Measured properties

CaF2 (fluorite, 298.15 K) | measured | standard entropy 68.51 J/(mol K)
Cs2U2O7 (298.15 K) | measured | standard entropy 327.75 J/(mol K)
Ta2O5 (298 K) | measured | standard entropy 143.1 J/(mol K)
ZnSO4(H2O)1 | measured | standard entropy 138.49 J/(mol K)
USb2 (tetragonal, 298.15 K) | measured | standard entropy 141.46 J/(mol K)
Ba (bcc, 298 K) | measured | standard entropy 62.4 J/(mol K)
Zn(OH)2 (β, 298.15 K) | measured | standard entropy 81.2 J/(mol K)
Zn(OH)2 (298 K) | measured | standard entropy 81.6 J/(mol K)
Cd3(SO4)3(H2O)8 (298 K) | measured | standard entropy 727 J/(mol K)
NH4HCO3 (298 K) | measured | standard entropy 118.41 J/(mol K)
Fe3C (Pnma, cementite, 298 K) | measured | standard entropy 104.6 J/(mol K)
Al2O3 (α, 298 K) | measured | standard entropy 50.99 J/(mol K)
CaS (Fm-3m, B1, 298 K) | measured | standard entropy 56.6 J/(mol K)
NH4I | measured | standard entropy 117.2 J/(mol K)
Cu2O (298 K) | measured | standard entropy 94.3 J/(mol K)
Sc (298 K) | measured | standard entropy 34.36 J/(mol K)
Sn (white, 298.15 K) | measured | standard entropy 51.55 J/(mol K)
Sc (P63/mmc, hcp, α, 298 K) | measured | standard entropy 34.78 J/(mol K)
Sn (white, 298 K) | measured | standard entropy 51.21 J/(mol K)
LiBr(H2O)2 (298 K) | measured | standard entropy 162.3 J/(mol K)
Pb3O4 (minium, 298 K) | measured | standard entropy 211.3 J/(mol K)
Ni3S2 (298 K) | measured | standard entropy 133.9 J/(mol K)
TiCr2 (cubic, 298 K) | measured | standard entropy 86.5 J/(mol K)
GeO2 (crystal II, 298.15 K) | measured | standard entropy 39.71 J/(mol K)